- Ca2FeReO6 (B-site ordered perovskite): magnetic order (measured) ferrimagnetic
- NpSn3 (itinerant): magnetic order (measured) antiferromagnetic
- LuNiO3 (orthorhombic): magnetic order (measured) antiferromagnetic
- Fe (strong itinerant-electron ferromagnet): magnetic order (measured) ferromagnetic
- ErFe4B (P6/mmm, polycrystal, CeCo4B type): magnetic order (measured) ferrimagnetic
- CoCrFeNi (fcc, homogenised, 5 K): magnetic order (measured) ferromagnetic
- Ba5SrRu6O18: magnetic order (measured) antiferromagnetic
- Fe2O3 (R-3c, hematite, below 250 K; weakly ferromagnetic above): magnetic order (measured) antiferromagnetic
- CuCl2 (C2/m, monoclinic): magnetic order (measured) antiferromagnetic
- Fe7Si8O22(OH)2 (amphibole (grunerite)): magnetic order (measured) antiferromagnetic
- Fe2TiO4 (ulvospinel, spinel): magnetic order (measured) antiferromagnetic
- Mn0.54Ti0.41O (Fm-3m, ceramic, NaCl type): magnetic order (measured) antiferromagnetic
- RbCo2Se2 (I4/mmm, ThCr2Si2 type): magnetic order (measured) ferromagnetic
- ErCu2Ge2: magnetic order (measured) antiferromagnetic
- LaSr2Mn2O7 (I4/mmm): magnetic order (measured) antiferromagnetic
- MnSe (NaCl type): magnetic order (measured) antiferromagnetic
- U2N2As (P-3m1): magnetic order (measured) antiferromagnetic
- FeSi0.5Ge0.5 (P213, polycrystal, cubic FeSi type): magnetic order (measured) ferromagnetic
- MnZn3 (α'): magnetic order (measured) antiferromagnetic
- Dy (bulk, below about 85 K; helical antiferromagnetic from 85 to 180 K): magnetic order (measured) ferromagnetic
- Sr3Fe2WO9 (perovskite): magnetic order (measured) ferrimagnetic
- Ni (99.98% pure): magnetic order (measured) ferromagnetic
- Ba3NbFe3Si2O14 (helical 120 degree structure): magnetic order (measured) antiferromagnetic
- FePS3 (antiferromagnetic within layers): magnetic order (measured) antiferromagnetic
- Ce0.5Cu3Ti4O12 (G-type): magnetic order (measured) antiferromagnetic
- NiO (rhombohedral): magnetic order (measured) antiferromagnetic
- Ba2CoReO6 (B-site ordered perovskite): magnetic order (measured) antiferromagnetic
- ErCo2B2C (I4/mmm, LuNi2B2C type): magnetic order (measured) antiferromagnetic
- Fe (α (ferrite, bcc)): magnetic order (measured) ferromagnetic
- Cr0.8269Fe0.1731 (polycrystal): magnetic order (measured) antiferromagnetic
- ZnV2O4 (spinel, tetragonal, collinear): magnetic order (measured) antiferromagnetic
- CrTe3: magnetic order (measured) antiferromagnetic